Experimental results

Q: What defect level above the valence band has been measured for Si (positive charge state, electron-irradiated, for divacancy)?
A: 0.21 eV.

Q: What defect level above the valence band has been measured for Si (donor, +/0 transition, for vacancy)?
A: 0.05 eV.

Q: What defect level above the valence band has been measured for C (film, diamond, acceptor, CVD layers, doping below 1e18 cm-3, for B)?
A: 0.36 eV.

Task: give the experimental result for Si (donor, 0/+, substitutional, for Pt).
Answer: defect level above the valence band 0.33 eV